Values from experiment

[measured] CaSiO3 (wollastonite): unit cell = a = 7.94 Å, b = 7.32 Å, c = 7.07 Å